Measured properties

- SiC (F-43m, 3C, excitonic energy gap, wavelength-modulated absorption, 2 K): optical gap (experimental) 2.4 eV
- Si (onset of absorption): optical gap (experimental) 1.2 eV
- Cu4SnS4 (film, orthorhombic, direct): optical gap (experimental) 1.0 eV
- SnO2 (P42/mnm, film, cassiterite, direct, F-doped): optical gap (experimental) 4.0 eV
- SnO2 (film, indirect transition, sprayed film, optical absorption): optical gap (experimental) 3.2 eV
- CdGa2S4 (I-4, defect chalcopyrite, indirect, E parallel to c, polarized absorption, along c): optical gap (experimental) 3.0 eV
- MgBi2O6 (diffuse reflectance): optical gap (experimental) 1.8 eV
- Si (amorphous, film, hydrogenated a-Si:H, PECVD from silane with 5-15% hydrogen): optical gap (experimental) 1.7 eV
- ZnO (P63mc, film, wurtzite, sol-gel, solution 2, preheated 250 C, annealed 600 C, optical transmittance): optical gap (experimental) 3.2 eV
- P (black phosphorus, bilayer, optical absorption): optical gap (experimental) 1.1 eV
- BiSBr (E perpendicular to c, in the basal plane): optical gap (experimental) 2.0 eV
- In2O3 (n-type): optical gap (experimental) 2.9 eV
- CeOs4Sb12 (Im-3, filled skutterudite, optical): optical gap (experimental) 0.03 eV
- YCuOSe (diffuse reflection): optical gap (experimental) 2.6 eV
- Ga2O3 (β, near-edge absorption, E parallel to [100], along [100]): optical gap (experimental) 4.6 eV
- Te0.35Se0.60Ge0.05 (amorphous, film, optical absorption): optical gap (experimental) 1.2 eV